Reported measurements

When (SnS)1.15TaS2 (orthorhombic misfit layer, SnS sublattice of misfit compound) is measured, the unit cell is a = 5.75 Å.